How wide is the band gap in SrCu2O2? It's 3.3 eV.

SrPt2Sb2 is a metallic conductor, and has no band gap.